formula	Poisson's ratio (measured)
NaCl (Voigt average from experimental elastic constants)	0.23
As2Se3 (amorphous)	0.288
Zr0.92Y0.16O2.08 (Fm-3m, fluorite, Hill average of single-crystal elastic constants, 273 K)	0.308
Al2O3 (ceramic, hot pressed)	0.23